Reported measurements

Experiment gives K (resistivity) a Debye temperature of 115 K.
Experiment gives GaSb (ZnS type) a Debye temperature of 270 K.